Experimental results

[experimental] SmOF (Fm-3m, fluorite type): unit cell = a = 5.519 Å
[experimental] W20O59: unit cell = a = 11.9 Å, b = 3.85 Å, c = 49.4 Å
[experimental] Ca5H2(AsO4)4(H2O)9 (guerinite): unit cell = c = 6.69 Å
[experimental] V3Co0.5Rh0.5 (Pm-3n, Cr3Si type): unit cell = a = 4.736 Å
[experimental] SrCl2(H2O)6: unit cell = a = 7.93 Å
[experimental] C60 (Fm-3m, fcc): unit cell = a = 14.161 Å
[experimental] UAlFe (P-62m, Fe2P type): unit cell = a = 6.67 Å
[experimental] BiF3 (Fm-3m, D0_3 (BiF3 type)): unit cell = a = 5.865 Å
[experimental] PrSi2 (I41/amd, ThSi2 type, high-temperature phase): unit cell = a = 4.15 Å
[experimental] LiReO4: unit cell = a = 9.652 Å, b = 8.455 Å, c = 6.288 Å
[experimental] PuRh3 (Pm-3m, AuCu3 type): unit cell = a = 4.008 Å
[experimental] Eu2WO6: unit cell = a = 16.73 Å, b = 11.225 Å, c = 5.447 Å